Experimental results

formula, source, defect level above the valence band [eV]
"Si (double donor, interstitial, for Zr)", lab-measured, 0.32
"SiC (6H, donor, V4+/V5+, approximate, for V)", lab-measured, 1.6
"GaP (donor, for Ti)", lab-measured, 1
Si (for Co), lab-measured, 0.22
"Ge (acceptor, thermal ionisation energy, for In)", lab-measured, 0.0112
"Si (donor, substitutional, for Mn)", lab-measured, 0.34
"GaP (Cu-associated level, for Cu)", lab-measured, 0.55
"Ge (first acceptor level, Cu-, substitutional, for Cu)", lab-measured, 0.04